Laboratory data

Experiments find that SnO2 (P42/mnm, rutile, along c) has an electronic permittivity of 4.175.
Experiment gives CsBr (square of refractive index) an electronic permittivity of 2.78.
Experiment gives CdGa2Se4 (in the basal plane) an electronic permittivity of 6.7.
Experiments find that ZnSe (300 K) has an electronic permittivity of 6.1.
Experiment gives Na0.43Ca0.57Al1.57Si2.43O8 (plagioclase, var. labradorite, at optical frequencies) an electronic permittivity of 2.45.
Experiments find that Cu2ZnSnSe4 (Sellmeier extrapolation to infinite wavelength) has an electronic permittivity of 9.1.
Experiments find that AgBr (from n squared) has an electronic permittivity of 4.6.
Experiment gives KF (from n squared) an electronic permittivity of 1.8.
Experiment gives HgS (α (cinnabar), along c) an electronic permittivity of 7.9.
Experiments find that RbBr (Fm-3m, NaCl type) has an electronic permittivity of 2.34.